Measured properties

Measurements on ZnSe (film, n-type, approximate, MBE epitaxial film on GaAs(100)) yield an electron mobility of 300 cm²/(V s).
By experiment, one obtains for CdTe (F-43m, zincblende, typical moderately doped material, 300 K) an electron mobility of 1050 cm²/(V s).